Pb0.88Sn0.12 (polycrystal, for Ag, 423 to 573 K) | measured | activation energy of diffusion 55 kJ/mol
Nb (tritium, for T) | measured | activation energy of diffusion 13.02 kJ/mol
Y2O3 (doped with 0.3 mol% ZrO2, oxygen pressure 150 Torr, for O, 1488 to 1943 K) | measured | activation energy of diffusion 192 kJ/mol
Fe (Im-3m, bcc, fully ordered ferromagnetic state, for Mo) | measured | activation energy of diffusion 284.5 kJ/mol
Zn0.9943Ag0.0057 (for Zn, along c, 593 to 688 K) | measured | activation energy of diffusion 91.9 kJ/mol
Cr0.69Fe0.31 (for Cr, 1223 to 1593 K) | measured | activation energy of diffusion 316.1 kJ/mol
SiO2 (quartz, dry, for O, along c) | measured | activation energy of diffusion 159 kJ/mol
Co0.8Ni0.2 (polycrystal, ferromagnetic region, for Ni, 1118 to 1321 K) | measured | activation energy of diffusion 291.8 kJ/mol
KCl (for Kr, 450 to 520 K) | measured | activation energy of diffusion 107 kJ/mol
Zn (for Sn, in the basal plane, 571 to 673 K) | measured | activation energy of diffusion 77 kJ/mol
Ca (polycrystal, for Ni, 823 to 1073 K) | measured | activation energy of diffusion 121 kJ/mol
Ag (for Se, 759 to 1109 K) | measured | activation energy of diffusion 157.4 kJ/mol
Fe0.947V0.053 (polycrystal, for Fe, 1173 to 1466 K) | measured | activation energy of diffusion 240.3 kJ/mol
Fe (Fm-3m, polycrystal, γ, for S, 1223 to 1523 K) | measured | activation energy of diffusion 221.9 kJ/mol
Ni (Fm-3m, fcc, self-diffusion, for Ni) | measured | activation energy of diffusion 281 kJ/mol
Ni (for C, 973 to 1638 K) | measured | activation energy of diffusion 167 kJ/mol
Fe (Im-3m, polycrystal, α, paramagnetic, for Au, 1055 to 1174 K) | measured | activation energy of diffusion 261.2 kJ/mol
C (graphite, protium, absence of trapping, for H) | measured | activation energy of diffusion 270 kJ/mol
Cu (first term of two-exponential fit, for Cu, 573 to 1334 K) | measured | activation energy of diffusion 197.8 kJ/mol
Co0.597Mn0.206Ni0.195 (polycrystal, for Co, 1333 to 1433 K) | measured | activation energy of diffusion 228.2 kJ/mol
Ti (β, low-temperature term of two-exponential fit, for P, 1220 to 1900 K) | measured | activation energy of diffusion 101 kJ/mol
Fe (Im-3m, α (bcc), for Fe) | measured | activation energy of diffusion 247 kJ/mol
Fe0.973Mn0.0152Si0.0119 (polycrystal, for Nb, 1354 to 1474 K) | measured | activation energy of diffusion 271.7 kJ/mol
InAs (for Mg, 900 to 1200 K) | measured | activation energy of diffusion 113 kJ/mol
Fe (for Mn, 1193 to 1553 K) | measured | activation energy of diffusion 261.7 kJ/mol
Ag (for Te, 650 to 1169 K) | measured | activation energy of diffusion 154.7 kJ/mol
Hf (Im-3m, β (bcc), for C) | measured | activation energy of diffusion 211 kJ/mol
Mo (bcc, for Mo, 2428 to 2813 K) | measured | activation energy of diffusion 460 kJ/mol
Ti (polycrystal, α, for C, 873 to 1073 K) | measured | activation energy of diffusion 127.7 kJ/mol
FePt (P4/mmm, L1_0, for Fe, along c) | measured | activation energy of diffusion 183 kJ/mol
Pt (for Ag, 1473 to 1873 K) | measured | activation energy of diffusion 258.1 kJ/mol
Cu2S (for Cu, 473 to 723 K) | measured | activation energy of diffusion 20.5 kJ/mol